Measured properties

| formula | Poisson's ratio, experimental |
|---|---|
| Ti (α cph) | 0.32 |
| Pb (typical handbook value, wrought metal, 298 K) | 0.43 |
| Zr0.83Ce0.17O2 (P42/nmc, ceramic, tetragonal, 99.9% dense, nominal composition) | 0.322 |
| Na (polycrystal, bcc, Voigt average from single-crystal elastic constants) | 0.292 |
| W (isotropic average from single-crystal elastic constants, 300 K) | 0.28 |
| Ca5(PO4)3OH (hydroxyapatite, synthetic) | 0.28 |
| Fe3O4 (magnetite, isotropic mean value for mineral) | 0.26 |
| AgBr (Fm-3m, rock salt, Hill average of measured single-crystal constants, 300 K) | 0.399 |
| W (fully recrystallized bulk, 300 K) | 0.28 |
| Al2O3 (ceramic, hot-pressed, density 3.92 g/cm3, about 99% dense) | 0.243 |
| Ca3Al2Si3O12 (grossular, isotropic mean value for mineral) | 0.24 |
| Y3Ga5O12 (Ia-3d, garnet, average from measured elastic constants) | 0.28 |